Reported measurements

compound & method & band gap [eV] \\
\hline
Ag2BaGeSe4 (orthorhombic) & experiment & 1.57 \\
P (Cmce, film, black phosphorus, 46 nm thick flake, photoluminescence, 80 K) & experiment & 0.31 \\
LiNbO3 (congruent crystal (CLN), Li-deficient) & experiment & 3.72 \\
NaCl (approximate, exciton absorption not clearly separated, optical absorption) & experiment & 8.5 \\
ZnO (ground-state structure, not zinc-blende) & experiment & 3.4 \\
Se (0 K) & experiment & 1.8 \\
Ga0.6In0.4As (polycrystal, direct, n-type, extrapolated to 0 K, optical absorption, 0 K) & experiment & 0.9 \\
AlAs (indirect, approximate) & experiment & 2.2 \\
InP (F-43m, zincblende, direct, low temperature) & experiment & 1.42 \\
SiC (cubic (beta), indirect, optical absorption, 300 K) & experiment & 2.2 \\
GaAs (unstrained, optical measurement) & experiment & 1.42 \\
In2O3 (cubic, direct) & experiment & 2.8 \\